Laboratory data

compound & method & density [g/cm³] \\
\hline
KClO4 (orthorhombic, listed as specific gravity, 284 K) & experiment & 2.5 \\
Mg2Al4Si5O18 (cordierite, theoretical density) & experiment & 2.5 \\
LiTaO3 & experiment & 7.3 \\
RuS2 (laurite) & experiment & 6.4 \\
NbV2O5F (P42/mnm, rutile, directly observed density) & experiment & 4.9 \\
Ca3Cr2(SiO4)3 (Ia-3d, uvarovite, specific gravity, natural gem) & experiment & 3.8 \\
CdBr2 (298 K) & experiment & 5.2 \\
Sn (tetragonal, 293 K) & experiment & 7.3 \\
LiNO3 (298 K) & experiment & 2.4 \\
PtCo (annealed, partially ordered) & experiment & 16 \\
SiO2 (quartz, specific gravity of mineral) & experiment & 2.6 \\
ErGa4Ti2 (I4/mmm, powder, YbMo2Al4 type, X-ray density) & experiment & 7.3 \\
Pb (given as specific gravity) & experiment & 11 \\
ZrB12 (cubic, from X-rays) & experiment & 3.6 \\
P (red, 288 to 293 K) & experiment & 2.2 \\
NH4MgPO4(H2O)6 (struvite, orthorhombic) & experiment & 1.7 \\